Laboratory data

| compound | Curie temperature [K], experimental |
|---|---|
| CoFe2O4 (slowly cooled) | 798 |
| Ni2MnGa (Fm-3m, L2_1) | 381 |
| Mn0.8Cr0.2As | 200 |
| CoCrFeO4 (Fd-3m, spinel) | 420 |